Reported measurements

composition	transverse speed of sound (lab-measured) [m/s]
LiGaO2 (mm2, piezoelectrically stiffened, thickness-shear mode, along a)	3390
TiO2 (P42/mnm, rutile, polarized in (001) plane; from elastic constants, along [001])	5424
Ti2SC (polycrystal)	5248
Al (rolled, 298 K)	3040
C (Fd-3m, diamond, approximate)	11000
Ti (polycrystal, isotropic, unbounded solid, 293 K)	3125
C (Fd-3m, diamond, along [100])	12800
Zn4Si2O7(OH)2(H2O) (hemimorphite, single observed shear mode, near b-c plane; along = direction cosines, along [-0.012,0.701,0.713], 298 K)	3462
ZnO (along a)	2700
H2O (P63/mmc, ice Ih, 77 K)	2100
Al	3030
SiO2 (quartz, average over directions)	4100
Cu0.7Zn0.3 (brass, 70 Cu 30 Zn)	2110
Al72Pd19.5Mn8.5 (icosahedral quasicrystal)	3800
Al2O3 (ceramic, sintered, density 3.66 g/cm3, 295 K)	5900
Ni (isotropic, derived from tabulated elastic moduli)	3078